Laboratory data

Experiments find that Fe1.76Ge (P63/mmc, NiAs type) has a unit cell of a = 4.038 Å, c = 5.027 Å.

Experiments find that (NH4)0.5Fe2F6 (hexagonal tungsten bronze type) has a unit cell of a = 7.42 Å, c = 7.54 Å.

Experiments find that TiC0.82H0.19 (fcc) has a unit cell of a = 4.326 Å.

Experiments find that Ti2CS (Ti4C2S2 type, 298 K) has a unit cell of a = 3.209 Å, c = 11.21 Å.